By experiment, one obtains for Al (bulk) a thermal conductivity of 240 W/(m K).
By experiment, one obtains for UO2 (80 K) a thermal conductivity of 4.2 W/(m K).
By experiment, one obtains for SiO2 (amorphous, 298 K) a thermal conductivity of 1.6 W/(m K).
Measurements on InAs (302 K) yield a thermal conductivity of 26 W/(m K).
By experiment, one obtains for Pb0.89Sb0.012Sn0.1Se0.5Te0.25S0.25 (lattice part, approximate, 900 K) a thermal conductivity of 0.3 W/(m K).
Measurements on Bi (lattice part, along c, 80 K) yield a thermal conductivity of 7.5 W/(m K).
By experiment, one obtains for ZrB2 (1273 K) a thermal conductivity of 64 W/(m K).
By experiment, one obtains for Nb (298 K) a thermal conductivity of 52 W/(m K).
Measurements on Co (1600 K) yield a thermal conductivity of 46 W/(m K).
Measurements on SnSe (polycrystal, total, 800 K) yield a thermal conductivity of 0.35 W/(m K).
By experiment, one obtains for Cu (373 K) a thermal conductivity of 379 W/(m K).
By experiment, one obtains for S (293 K) a thermal conductivity of 0.27 W/(m K).
Measurements on Ag (100 K) yield a thermal conductivity of 445 W/(m K).
By experiment, one obtains for C (polycrystal, graphite, corrected to zero porosity, 1073 K) a thermal conductivity of 76 W/(m K).
Measurements on C (monolayer, graphene, suspended membrane, laser-heated, in the basal plane) yield a thermal conductivity of 630 W/(m K).
By experiment, one obtains for TiO2 (P42/mnm, rutile, average over crystal directions, 273 K) a thermal conductivity of 10 W/(m K).
By experiment, one obtains for Zr (173 K) a thermal conductivity of 26 W/(m K).
By experiment, one obtains for Ga2O3 (β, along [010], 298 K) a thermal conductivity of 28 W/(m K).
Measurements on Ti2AlN (sample a, higher residual resistivity ratio, 298 K) yield a thermal conductivity of 60 W/(m K).
By experiment, one obtains for Pt a thermal conductivity of 74 W/(m K).
Measurements on Cu (at either 0 C or 20 C, 273 to 293 K) yield a thermal conductivity of 393 W/(m K).
Measurements on ThO2 (ceramic, 1773 K) yield a thermal conductivity of 2 W/(m K).
Measurements on Fe (polycrystal, 1073 K) yield a thermal conductivity of 30 W/(m K).
Measurements on LiLuF4 (along a, 101 K) yield a thermal conductivity of 24 W/(m K).